Values from experiment

| composition | refractive index, measured |
|---|---|
| NaAlSi3O8 (at 589 nm, low albite, least principal value) | 1.5 |
| Si (film, at 355 nm, sputtered layer) | 3.7 |
| CsBr (at 39000 nm) | 1.6 |
| Si3N4 (amorphous, film, at 1550 nm) | 2 |
| Na4SnBe2Si6O16(OH)4 (at 589 nm, sorensenite, Nakalaq sample, greatest principal value) | 1.6 |
| C (amorphous, film, at 600 nm, a-C, sputtered at 50 W) | 2.5 |
| GeS2 (middle principal value) | 2.3 |
| CuCl2(H2O)2 (Pmna, at 589 nm, eriochalcite, middle principal value) | 1.7 |
| Pd (film, at 2500 nm, indicative, varies with preparation) | 4.1 |
| Rb (at 488.8 nm) | 0.13 |
| InAs (extrapolated to infinite wavelength) | 3.5 |
| AsS (at 589 nm, realgar, greatest principal value) | 2.7 |
| MgAl2O4 (spinel, visible light) | 1.7 |
| SiO2 (amorphous, at 546.1 nm, synthetic fused silica) | 1.5 |
| TiO2 (film) | 2.4 |
| HIO3 (at 1600 nm, α, middle principal value, 293 K) | 1.9 |